{"formula": "U0.6Gd0.4Ga2 (P6/mmm, AlB2 type)", "source": "measured", "Curie-Weiss temperature [K]": 31}
{"formula": "Nd (α, fit over 35-300 K)", "source": "measured", "Curie-Weiss temperature [K]": 4.3}
{"formula": "K2MnF5(H2O) (P21/m)", "source": "measured", "Curie-Weiss temperature [K]": -295}
{"formula": "PuGa3 (R-3m, rhombohedral, modified Curie-Weiss fit)", "source": "measured", "Curie-Weiss temperature [K]": 14}
{"formula": "Mn3O(SeO3)3 (Curie-Weiss fit 80-300 K)", "source": "measured", "Curie-Weiss temperature [K]": -8.89}
{"formula": "Fe2F5(H2O)2 (powder, Curie-Weiss fit 94-300 K)", "source": "measured", "Curie-Weiss temperature [K]": -138}
{"formula": "GdPd2Si (Pnma, Fe3C type)", "source": "measured", "Curie-Weiss temperature [K]": 14}
{"formula": "Cu3(CO3)2(OH)2 (monoclinic)", "source": "measured", "Curie-Weiss temperature [K]": -10}
{"formula": "DyAl", "source": "measured", "Curie-Weiss temperature [K]": 17}
{"formula": "Fe2O3 (hematite)", "source": "measured", "Curie-Weiss temperature [K]": -2000}
{"formula": "Nd0.85K0.15MnO3 (Pnma, ceramic)", "source": "measured", "Curie-Weiss temperature [K]": 134}
{"formula": "Yb1.7Ni21B6 (fit 150-400 K)", "source": "measured", "Curie-Weiss temperature [K]": -32.9}
{"formula": "UCr2Si2 (I4/mmm, ThCr2Si2 type)", "source": "measured", "Curie-Weiss temperature [K]": -6}
{"formula": "Mn0.0208Cu0.9792 (slow-cooled solid solution)", "source": "measured", "Curie-Weiss temperature [K]": 14.1}
{"formula": "FeO (fcc cation lattice)", "source": "measured", "Curie-Weiss temperature [K]": -570}
{"formula": "MnFe2O4 (Fd-3m, polycrystal, spinel)", "source": "measured", "Curie-Weiss temperature [K]": 580}
{"formula": "Cs2NaTmCl6 (fit 42-65 K)", "source": "measured", "Curie-Weiss temperature [K]": -16.2}
{"formula": "NpAl3 (Pm-3m, AuCu3 type)", "source": "measured", "Curie-Weiss temperature [K]": 62}
{"formula": "Lu0.976Ho0.024Ni2B2C (Curie-Weiss fit above 250 K, in the basal plane)", "source": "measured", "Curie-Weiss temperature [K]": 20}
{"formula": "FeGe (P6/mmm, CoSn type (B35))", "source": "measured", "Curie-Weiss temperature [K]": 220}
{"formula": "Gd80Au20 (amorphous)", "source": "measured", "Curie-Weiss temperature [K]": 165}
{"formula": "(CuBr)Sr2Nb3O10 (P4/mmm)", "source": "measured", "Curie-Weiss temperature [K]": 20.9}
{"formula": "CrVF5", "source": "measured", "Curie-Weiss temperature [K]": -95}
{"formula": "La0.855Gd0.145Al2 (Fd-3m, cubic Laves phase)", "source": "measured", "Curie-Weiss temperature [K]": 23}